Laboratory data

Experiments find that YbAlO3 (orthorhombic, metastable phase) has a unit cell of a = 5.125 Å, b = 5.331 Å, c = 7.315 Å.

Experiment gives NaAlSi2O6 (jadeite, 300 K) a unit cell of a = 9.42 Å, b = 8.56 Å, c = 5.22 Å.

Experiment gives HoBr3 (R-3, FeCl3 type) a unit cell of a = 7.072 Å, c = 19.15 Å.

Experiment gives XeF2IF5 (I4/m) a unit cell of a = 7.65 Å, c = 10.94 Å.

Experiments find that MoC0.69 (Fm-3m, α, B1 (NaCl type)) has a unit cell of a = 4.281 Å.

Experiments find that Yb4Ni10Ga21 (Ho4Ni10Ga21 type) has a unit cell of a = 20.77 Å, b = 15.41 Å, c = 4.066 Å.

Experiment gives Bi11CaTi8NbO36 a unit cell of a = 5.404 Å, b = 5.429 Å, c = 32.806 Å.

Experiment gives Ni0.526Pd0.474 (cF4, 298 K) a unit cell of a = 3.73 Å.